Measured properties

PtAs2 (polycrystal, thermal gap, approximate, sintered sample, from 700-1000 K data, resistivity vs temperature) by measurement -> band gap 0.8 eV
Ne (solid, ionization to conduction band bottom) by measurement -> band gap 21.69 eV
ZnSe (direct, 298 K) by measurement -> band gap 2.6 eV
NaBr (approximate) by measurement -> band gap 7.5 eV
AlAs by measurement -> band gap 2.1 eV
InP (free exciton gap plus estimated 4.8 meV exciton binding energy, reflectivity, 1.8 K) by measurement -> band gap 1.42 eV
K2HgSnSe4 (tetragonal) by measurement -> band gap 2.01 eV
C (diamond, undoped) by measurement -> band gap 5.47 eV
Mn3Ge2S7(NH3)4 (orthorhombic, approximate) by measurement -> band gap 2.65 eV
YVO4 (host lattice of activated phosphor) by measurement -> band gap 3.7 eV
Si3N4 (amorphous, film, approximate, nominal composition SiNx) by measurement -> band gap 5.3 eV
AlP (F-43m, sphalerite, indirect, minimum at X, 300 K) by measurement -> band gap 2.43 eV
CuI (approximate value) by measurement -> band gap 3.1 eV
C (graphite, 0 K) by measurement -> band gap 0.0 eV
Sb2Te3 (tetradymite-type, 300 K) by measurement -> band gap 0.28 eV
TmTe (approximate, 4f-5d gap) by measurement -> band gap 0.3 eV
Si (approximate, printed as almost 1.17, 77 K) by measurement -> band gap 1.17 eV
WS2 (p-type) by measurement -> band gap 1.3 eV
Mg3Sb2 (hexagonal, 0 K) by measurement -> band gap 0.82 eV
Yb2O3 by measurement -> band gap 5.2 eV
ZnSe (probably 10 K) by measurement -> band gap 2.82 eV
PbS (at L point, 300 K) by measurement -> band gap 0.41 eV
SiO2 (amorphous, film) by measurement -> band gap 8.95 eV
CuInSe2 (chalcopyrite, direct, 298 K) by measurement -> band gap 1.02 eV
C (Fd-3m, diamond, rounded to one digit) by measurement -> band gap 6.0 eV
Li2EuGeS4 (tetragonal) by measurement -> band gap 2.54 eV
ZnO (hexagonal) by measurement -> band gap 3.35 eV
InSb (direct, 0 K) by measurement -> band gap 0.25 eV
La2NiO4 (charge-transfer gap of undoped parent, photoemission and inverse photoemission) by measurement -> band gap 4.0 eV
RbBr (Fm-3m, NaCl structure) by measurement -> band gap 7.2 eV
KF (Fm-3m, NaCl structure) by measurement -> band gap 10.72 eV
Al2Te3 (P63mc, hexagonal) by measurement -> band gap 2.2 eV